Researchers measured Fe0.9885Mo0.0115 (α, chemical interdiffusion, 1.1-1.2 at% Mo, for Mo, 1203 to 1533 K) and found that its activation energy of diffusion is 241 kJ/mol.

When Nb0.15Zr0.85 (polycrystal, for Zr, 1473 to 1773 K) is measured, the activation energy of diffusion is 211.4 kJ/mol.

Researchers measured KBr (for Tl, 410 to 480 K) and found that its activation energy of diffusion is 96.5 kJ/mol.

When Fe (Fm-3m, γ, for Ni) is measured, the activation energy of diffusion is 283 kJ/mol.

Researchers measured Cu (self-diffusion, for Cu) and found that its activation energy of diffusion is 194 kJ/mol.

Researchers measured Zr0.9897Nb0.0103 (for Zr, 1173 to 1473 K) and found that its activation energy of diffusion is 110.5 kJ/mol.

Researchers measured Au (for Au, 800 to 1200 K) and found that its activation energy of diffusion is 165 kJ/mol.

Researchers measured Zn (for Cu, along c, 611 to 688 K) and found that its activation energy of diffusion is 124 kJ/mol.

When Ni75.9Al24.1 (Pm-3m, L1_2, for Ni) is measured, the activation energy of diffusion is 302 kJ/mol.

When SiC (α, N-doped, self-diffusion, for Si) is measured, the activation energy of diffusion is 789 kJ/mol.

Researchers measured Hf (α, for N, 823 to 1173 K) and found that its activation energy of diffusion is 242 kJ/mol.

When Ag (for Hg) is measured, the activation energy of diffusion is 160 kJ/mol.

Researchers measured FePt (P4/mmm, L1_0, for Fe, along c) and found that its activation energy of diffusion is 183 kJ/mol.

Researchers measured U0.9Zr0.1 (γ, chemical interdiffusion, for U-Zr, 1223 to 1348 K) and found that its activation energy of diffusion is 134.1 kJ/mol.

When Al0.1992Ni0.7495Ti0.0513 (for Ni, 1173 to 1573 K) is measured, the activation energy of diffusion is 262.79 kJ/mol.

When K (Im-3m, bcc, for K) is measured, the activation energy of diffusion is 39.5 kJ/mol.

Researchers measured Zn (for Ag, along c, 544 to 686 K) and found that its activation energy of diffusion is 108.9 kJ/mol.

When V0.98Zr0.02 (polycrystal, for Zr, 1578 to 1888 K) is measured, the activation energy of diffusion is 380.8 kJ/mol.

When Fe (α, for Au, 1055 to 1174 K) is measured, the activation energy of diffusion is 261 kJ/mol.

When U (α, for U) is measured, the activation energy of diffusion is 168 kJ/mol.

Researchers measured Fe (γ, for Al, 1223 to 1373 K) and found that its activation energy of diffusion is 234 kJ/mol.

Researchers measured SiO2 (quartz, cosmogenic 3He, for He, 423 to 923 K) and found that its activation energy of diffusion is 105.8 kJ/mol.

Researchers measured Ni (chemical diffusion, 0-0.93 at% Mo, for Mo, 1423 to 1673 K) and found that its activation energy of diffusion is 288.7 kJ/mol.

When Zr (β, high-energy term of two-exponential fit, for Mo, 1173 to 1873 K) is measured, the activation energy of diffusion is 286 kJ/mol.

Researchers measured Fe (Im-3m, bcc, below 1183 K, for C) and found that its activation energy of diffusion is 80.3 kJ/mol.

When KF (for K, 870 to 1100 K) is measured, the activation energy of diffusion is 172 kJ/mol.

Researchers measured Rb (for Rb, 250 to 313 K) and found that its activation energy of diffusion is 39.3 kJ/mol.

Researchers measured Fe (γ, chemical diffusion, solid solution range, for P, 1523 to 1623 K) and found that its activation energy of diffusion is 292.2 kJ/mol.

When Cu (polycrystal, for Eu, 1023 to 1243 K) is measured, the activation energy of diffusion is 112.4 kJ/mol.

Researchers measured Pu (ε, for Pu) and found that its activation energy of diffusion is 77.2 kJ/mol.

When Fe2O3 (98% dense, for Fe, 1213 to 1543 K) is measured, the activation energy of diffusion is 469 kJ/mol.

When Ag (Fm-3m, fcc, for O) is measured, the activation energy of diffusion is 46 kJ/mol.